{"formula": "GaAs (clamped)", "source": "lab-measured", "static permittivity": 13}
{"formula": "GaN (P63mc, wurtzite, along c, 300 K)", "source": "lab-measured", "static permittivity": 9.8}
{"formula": "Bi3NbO7 (ceramic, tetragonal fluorite, at microwave frequency)", "source": "lab-measured", "static permittivity": 90}
{"formula": "SrBi2Ta2O9 (ceramic, at 100 kHz, 4 mol% excess Bi2O3 added, sintered at 1000 C, 94.5% dense)", "source": "lab-measured", "static permittivity": 135}
{"formula": "BiB3O6 (C2, α, component eps33, constant stress, 298 K)", "source": "lab-measured", "static permittivity": 14}
{"formula": "Mg3B7O13Cl (boracite, tensor component 11, at 500 kHz, along x1 axis, 298 K)", "source": "lab-measured", "static permittivity": 14}
{"formula": "CaWO4 (at 1.59 kHz, in the basal plane, 297.5 K)", "source": "lab-measured", "static permittivity": 12}
{"formula": "TiO2 (film, approximate, transistor gate dielectric layer)", "source": "lab-measured", "static permittivity": 41}